In the laboratory, Hf (298 K) shows a bulk modulus of 108 GPa.
According to lab measurements, Mg0.95Fe0.05SiO3 (Pnma, bridgmanite, isothermal, pressure derivative 4) has a bulk modulus of 255 GPa.
According to lab measurements, Fe2O3 (R-3c, haematite, isothermal, K' fixed at 4.53, 298 K) has a bulk modulus of 222 GPa.
In the laboratory, HgTe shows a bulk modulus of 45.5 GPa.
According to lab measurements, MgO has a bulk modulus of 155 GPa.
According to lab measurements, C (Fd-3m, diamond) has a bulk modulus of 442.3 GPa.
According to lab measurements, CaSO4 (anhydrite, adiabatic, Voigt-Reuss-Hill average, 298 K) has a bulk modulus of 54.9 GPa.
According to lab measurements, Cs2SO4 has a bulk modulus of 28.4 GPa.
In the laboratory, Fe (Im-3m, α (bcc), 300 K) shows a bulk modulus of 166.6 GPa.
According to lab measurements, Fe (Im-3m, α (bcc), isothermal, pressure derivative assumed 4) has a bulk modulus of 164 GPa.
In the laboratory, GaAs (from single-crystal elastic constants, 77.4 K) shows a bulk modulus of 78.4 GPa.
According to lab measurements, Fe (cubic) has a bulk modulus of 173.1 GPa.
In the laboratory, InP shows a bulk modulus of 72.5 GPa.
In the laboratory, Ca shows a bulk modulus of 17.6 GPa.
In the laboratory, Ni2SiO4 (Fd-3m, spinel, isothermal, Birch-Murnaghan fit with K' assumed 4, 296 K) shows a bulk modulus of 213.6 GPa.
In the laboratory, Fe0.8Mn0.1Cd0.05In0.05PSe3 (R-3, low-pressure phase, Birch-Murnaghan fit, nominal composition) shows a bulk modulus of 55 GPa.